composition	monoclinic angle β (lab-measured) [°]
CaSiO3 (wollastonite-2M)	95.37